Experimental results

compound & method & cohesive energy [kcal/mol] \\
\hline
In (sublimation enthalpy at 298 K, 298 K) & experiment & 57.4 \\
C (Fd-3m, diamond) & experiment & 170.4 \\
Zn (heat of sublimation, 0 K) & experiment & 31.2 \\
Li (heat of sublimation at 25 C, 298 K) & experiment & 39 \\
InSb (ZnS type, atomization enthalpy at 298 K, 298 K) & experiment & 121 \\
Sn (β, enthalpy of atomization at 300 K, 300 K) & experiment & 72 \\
Sc (heat of atomisation) & experiment & 91 \\
Li (enthalpy of atomization at 298.15 K, 298 K) & experiment & 38.4 \\